Measured properties

composition & method & superconducting temperature [K] \\
\hline
YRh4B4 (approximate) & experiment & 12 \\
H0.04Ta0.96 (cubic, bcc) & experiment & 3.62 \\
ZrH0.13 (α, hydrogen or deuterium implanted at low temperature, maximum value, disordered layer) & experiment & 3.14 \\
HfB & experiment & 3.1 \\
V79Sn21 (Pm-3n, A15, composition approximate) & experiment & 4.3 \\
YBa2Cu3O7 (oxygen content printed as 7-x) & experiment & 90 \\
V3Sn (Pm-3n, β-W type) & experiment & 6 \\
Re (hcp) & experiment & 1.698 \\